formula, source, bond length [Å]
"CeCo2Si2 (I4/mmm, ThCr2Si2 type, for Co-Si)", experimental, 2.3
"In4Te3 (Pnnm, In4Se3 type, for In-Te)", experimental, 2.8
"SnF4 (bridging F, for Sn-F)", experimental, 2
"Pr (for Pr-Pr, 298 K)", experimental, 3.6
"CoTiO3 (shorter of two Ti-O distances, for Ti-O)", experimental, 1.9
"U (bcc, for U-U, 1078 K)", experimental, 3.1
"Mg2SiO4 (Pnma, forsterite, Si-O(2) bond, for Si-O, 298 K)", experimental, 1.7
"InI3 (P21/c, yellow, monoclinic, terminal I, for In-I)", experimental, 2.6
"K2NbOF5 (halogen trans to halogen, for Nb-F)", experimental, 1.8
"Ru2Ge3 (Pbcn, orthorhombic Ru2Ge3 type, shortest of several inequivalent distances, for Ru-Ge)", experimental, 2.4
"MnP4 (P-1, 6L triclinic, average, P atoms with three P neighbours, for P-P)", experimental, 2.2
"GeS2 (low-pressure phase, tetrahedral metal coordination, for Ge-S)", experimental, 2.2